| compound | hyperfine field [kOe], lab-measured |
|---|---|
| Yb2O2S (for Yb, 1.3 K) | 1680 |
| Ni3Fe (ordered, annealed 1 month at 500 C, average field, for Fe) | 278 |
| La0.6Sr0.4FeO3 (R-3c, rhombohedral, Fe3+ sextet, relaxation-broadened, O2-quenched, for Fe, 298 K) | 191 |
| Fe (bulk metallic iron, for Fe, 4.2 K) | 340 |
| Fe3O4 (magnetite, B site Fe3+, first component, for Fe, 82 K) | 533 |
| Fe0.91C0.09 (martensite, Fe without near C neighbours, for Fe, 65 K) | 357 |
| EuSO4 (Pnma, BaSO4 type, 151Eu nucleus, extrapolated to 0 K, for Eu, 0 K) | 324 |
| PrO2 (average field, broadened lines, for Pr, 4.2 K) | 850 |
| Y2.5Ca0.5Sb0.25Fe4.75O12 (Ia-3d, garnet, supertransferred field at Sb5+ site, for Sb) | 290 |
| V2O3 (for V) | 168 |
| Nd2Fe17N2.6 (9d site, 6-fold magnetic subgroup, for Fe, 85 K) | 383 |
| CoF2 (dilute Fe3+ impurity from 57Co decay, for Fe, 11 K) | 545 |